{"formula": "Mg3TeO6 (R-3, X-ray density)", "source": "lab-measured", "density [g/cm³]": 4.45}
{"formula": "ZnO (Fm-3m, rock salt)", "source": "lab-measured", "density [g/cm³]": 6.91}